CuMnO2 (crednerite) | experimental | unit cell c = 5.89 Å